Experimental results

- CaF2: elastic constant C44 (measured) 33.7 GPa
- ZrC (Fm-3m, rock salt): elastic constant C44 (measured) 159.3 GPa
- TeO2 (tetragonal 422): elastic constant C44 (measured) 26.5 GPa
- Nb (773 K): elastic constant C44 (measured) 30.48 GPa
- ZnO: elastic constant C44 (measured) 42.47 GPa
- Fe (α, adiabatic, 298 K): elastic constant C44 (measured) 117 GPa
- Al68.7Pd21.7Mn9.6 (quasicrystal): elastic constant C44 (measured) 65 GPa
- Fe (Im-3m, bcc, 298 K): elastic constant C44 (measured) 118 GPa
- Fe: elastic constant C44 (measured) 116.4 GPa
- Ba: elastic constant C44 (measured) 9.5 GPa
- Na (adiabatic, 90 K): elastic constant C44 (measured) 5.86 GPa
- CaF2 (fluorite, 293 K): elastic constant C44 (measured) 34.7 GPa
- MgAl2O4 (spinel, 1000 K): elastic constant C44 (measured) 146.1 GPa
- Cu0.551Zn0.449 (β, adiabatic, 298 K): elastic constant C44 (measured) 74.4 GPa
- NaCl (Fm-3m, rock salt): elastic constant C44 (measured) 12.69 GPa
- CoO (below Neel temperature, 110 K): elastic constant C44 (measured) 90 GPa
- CaF2 (Fm-3m, fluorite, 77 K): elastic constant C44 (measured) 36.085 GPa
- Zn (hcp): elastic constant C44 (measured) 38.3 GPa
- KCl (300 K): elastic constant C44 (measured) 6.3 GPa
- LiNbO3: elastic constant C44 (measured) 60 GPa
- LiIO3 (α, hexagonal, 293 K): elastic constant C44 (measured) 18 GPa
- Ar (Fm-3m, fcc, 82 K): elastic constant C44 (measured) 1.17 GPa
- Y (hexagonal, 75 K): elastic constant C44 (measured) 26.56 GPa
- NaNO3 (R-3c, nitratine, 298 K): elastic constant C44 (measured) 11.3 GPa
- Fe3Al (298 K): elastic constant C44 (measured) 131 GPa
- NaCl (cubic): elastic constant C44 (measured) 12.7 GPa
- P (black phosphorus, axis 2 zigzag, 3 layer normal): elastic constant C44 (measured) 21.3 GPa
- B5.6C (298 K): elastic constant C44 (measured) 164.79 GPa
- ZnS (P63mc, α (B4), 298 K): elastic constant C44 (measured) 28.85 GPa
- LaNi5 (hexagonal): elastic constant C44 (measured) 59.9 GPa
- Mg2SiO4 (forsterite, 298 K): elastic constant C44 (measured) 65.15 GPa
- Xe (Fm-3m, fcc, adiabatic, low temperature): elastic constant C44 (measured) 2.8 GPa